Measured properties

When NH4N(NO2)2 (solid) is measured, the formation enthalpy is -36 kcal/mol.
Researchers measured AuAl (298 K) and found that its formation enthalpy is -18.5 kcal/mol.
Researchers measured CaTiSiO5 (298 K) and found that its formation enthalpy is -613.95 kcal/mol.
When Na2Si2O5 (298 K) is measured, the formation enthalpy is -595.4 kcal/mol.